Values from experiment

Experiment gives CrN a standard entropy of 9 cal/(mol K).
Experiments find that UO2 (assessed value, 298 K) has a standard entropy of 18 cal/(mol K).
Experiments find that LiNO3 (298 K) has a standard entropy of 23 cal/(mol K).
Experiment gives YH3 (298 K) a standard entropy of 10 cal/(mol K).
Experiment gives ThS2 (slightly extrapolated from data at 53-279 K, 298 K) a standard entropy of 23 cal/(mol K).
Experiments find that Fe4N (298 K) has a standard entropy of 37 cal/(mol K).
Experiments find that S (298 K) has a standard entropy of 7.6 cal/(mol K).
Experiment gives Tm (300 K) a standard entropy of 17 cal/(mol K).